[experimental] NaNO3 (solid): thermal conductivity = 0.59 W/(m K)
[experimental] BaSnO3 (ceramic, cubic, about 95% dense, 298 K): thermal conductivity = 9.7 W/(m K)
[experimental] Al (>99% purity, 273 to 373 K): thermal conductivity = 222 W/(m K)
[experimental] Pt0.44Rh0.56 (300 K): thermal conductivity = 47 W/(m K)
[experimental] Ga2Te3 (defect zinc blende, lattice part): thermal conductivity = 0.47 W/(m K)
[experimental] CoSb3 (Im-3, polycrystal, skutterudite, hot-pressed, 97% dense, 298 K): thermal conductivity = 10 W/(m K)
[experimental] Zr3Al3C5 (ceramic): thermal conductivity = 14 W/(m K)
[experimental] Al2O3 (ceramic, packaging ceramic, density 3.6 g/cm3): thermal conductivity = 22 W/(m K)
[experimental] W: thermal conductivity = 173 W/(m K)
[experimental] Al6Si2O13 (mullite, 298 K): thermal conductivity = 7 W/(m K)
[experimental] W (473 K): thermal conductivity = 152 W/(m K)
[experimental] C (Fd-3m, film, diamond, CVD film, 60-170 um thick, 296 K): thermal conductivity = 2010 W/(m K)
[experimental] Al2O3 (R-3c, ceramic, corundum, 99.9% purity, 293 K): thermal conductivity = 34 W/(m K)
[experimental] CoSb2.85Te0.15 (polycrystal, skutterudite, SHS-PAS sintered, with nanopores, 298 K): thermal conductivity = 4.8 W/(m K)
[experimental] Hf (hexagonal): thermal conductivity = 23 W/(m K)
[experimental] Tc (600 K): thermal conductivity = 50 W/(m K)